Values from experiment

Experiment gives AlN a Young's modulus of 318 GPa.